- TiN (Fm-3m, rock-salt (B1), 293 K): thermal conductivity (measured) 19 W/(m K)
- Mo (2500 K): thermal conductivity (measured) 86 W/(m K)
- Co0.9Ir0.1Sb3 (Im-3, skutterudite, lattice part): thermal conductivity (measured) 3.2 W/(m K)
- ZrNiSn (F-43m, half-Heusler, 298 K): thermal conductivity (measured) 11 W/(m K)